| composition | thermal conductivity [W/(m K)], experimental |
|---|---|
| Pd (solid at melting point, 1828 K) | 99 |
| CaTiO3 (298 K) | 4.7 |
| Cu (electrolytic, pure, 93 K) | 488 |
| C (Fd-3m, film, diamond, CVD-grown) | 1100 |
| Co (approximate value) | 100 |
| Fe (273 to 373 K) | 75 |
| Ge0.88Sn0.12 (film, MBE-grown thin layer) | 2.6 |
| Sb (solid at melting point) | 17 |
| Nb (373 K) | 55 |
| Si3N4 (ceramic, hot isostatically pressed) | 34 |
| ZrC (561 K) | 26 |
| Be (373 K) | 161 |
| C (graphite, pyrolytic, along c, 1200 K) | 1.3 |
| Ti (α, commercial-purity titanium, 373 K) | 16 |
| TiC (ceramic, 1400 K) | 43 |
| Mo (bcc, 300 K) | 138 |